Laboratory data

AlSb (F-43m, zincblende, donor, for Te) was studied experimentally, and its defect level below the conduction band equals 0.07 eV.
C (diamond, donor, ionization energy, for P) was studied experimentally, and its defect level below the conduction band equals 0.6 eV.